Values from experiment

Rb2OsCl6 | experimental | unit cell a = 9.95 Å